Experimental results

Researchers measured CaBr2 and found that its formation enthalpy is -161 kcal/mol. When BeCl2 (α, 298 K) is measured, the formation enthalpy is -117 kcal/mol. Researchers measured (NH4)2SO4 (298 K) and found that its formation enthalpy is -282 kcal/mol. Researchers measured Sb2Te3 (reduced to 298 K from high-temperature data, 298 K) and found that its formation enthalpy is -14 kcal/mol. Researchers measured PuF4 (298 K) and found that its formation enthalpy is -414 kcal/mol. Researchers measured PdS (298 K) and found that its formation enthalpy is -17 kcal/mol. When V2O5 (Pmmn, 298.15 K) is measured, the formation enthalpy is -371 kcal/mol. When LuN (Fm-3m, NaCl type) is measured, the formation enthalpy is -72 kcal/mol. When FeCl3 (291 K) is measured, the formation enthalpy is -96 kcal/mol. Researchers measured SnSe (298 K) and found that its formation enthalpy is -22 kcal/mol. Researchers measured NaS (298 K) and found that its formation enthalpy is -48 kcal/mol. When WOBr4 (298 K) is measured, the formation enthalpy is -130 kcal/mol. When MgF2 (298.15 K) is measured, the formation enthalpy is -268 kcal/mol. Researchers measured VO (298 K) and found that its formation enthalpy is -100 kcal/mol. Researchers measured CaO (Fm-3m, rock-salt, 298 K) and found that its formation enthalpy is -152 kcal/mol. When GaP (F-43m, sphalerite, from cell with red phosphorus, 298 K) is measured, the formation enthalpy is -25 kcal/mol. When SnO2 (rutile) is measured, the formation enthalpy is -139 kcal/mol. Researchers measured Mn2O3 (Sc2O3 type, 298 K) and found that its formation enthalpy is -229 kcal/mol. Researchers measured PbSe (298 K) and found that its formation enthalpy is -24 kcal/mol. When CsHSO4 (orthorhombic) is measured, the formation enthalpy is -274 kcal/mol. Researchers measured CaF2 and found that its formation enthalpy is -290 kcal/mol. Researchers measured RuS2 (298 K) and found that its formation enthalpy is -47 kcal/mol. Researchers measured BiBr3 (298 K) and found that its formation enthalpy is -63 kcal/mol. Researchers measured TaN (P6/mmm, B35 type, 298 K) and found that its formation enthalpy is -59 kcal/mol. Researchers measured KNCS (thiocyanate) and found that its formation enthalpy is -48 kcal/mol. Researchers measured (NH4)2PdCl4 and found that its formation enthalpy is -205 kcal/mol. Researchers measured LiI and found that its formation enthalpy is -61 kcal/mol. When ZrOBr2(H2O)8 (298 K) is measured, the formation enthalpy is -808 kcal/mol. When WC (α, 298.15 K) is measured, the formation enthalpy is -9.7 kcal/mol. When Yb2O3 (Sc2O3 type, 298 K) is measured, the formation enthalpy is -434 kcal/mol. Researchers measured KClO4 (298 K) and found that its formation enthalpy is -103 kcal/mol. When Mn2O3 (298 K) is measured, the formation enthalpy is -232 kcal/mol.